Laboratory data

[experimental] V3Si (Pm-3n, polycrystal, A15, mean of three perpendicular directions, textured arc-cast sample, 25.75 at.% Si, 18 K): linear thermal expansion coefficient = -3.5 10⁻⁶/K
[experimental] Fe (α, approximate value, 298 to 373 K): linear thermal expansion coefficient = 12 10⁻⁶/K
[experimental] Pb (mean, from total elongation 0-100 °C, 273 to 373 K): linear thermal expansion coefficient = 29 10⁻⁶/K
[experimental] Ti3O5: linear thermal expansion coefficient = 8.1 10⁻⁶/K
[experimental] Al6Si2O13 (ceramic, mullite, typical value): linear thermal expansion coefficient = 5.5 10⁻⁶/K
[experimental] Al (99.996% purity, 293 to 573 K): linear thermal expansion coefficient = 26 10⁻⁶/K
[experimental] Pu (polycrystal, β, high-purity sample, on heating, 433 to 473 K): linear thermal expansion coefficient = 41 10⁻⁶/K
[experimental] SiC (F-43m, 3C, 500 K): linear thermal expansion coefficient = 3.8 10⁻⁶/K
[experimental] C (graphite, in the basal plane): linear thermal expansion coefficient = -0.6 10⁻⁶/K
[experimental] NaAl11O17 (polycrystal, β-alumina, nominal formula, 293 K): linear thermal expansion coefficient = 5 10⁻⁶/K
[experimental] Fe2SiO4 (fayalite, along a, 300 K): linear thermal expansion coefficient = 5.5 10⁻⁶/K
[experimental] Fe (bcc, high purity, 273 to 373 K): linear thermal expansion coefficient = 12 10⁻⁶/K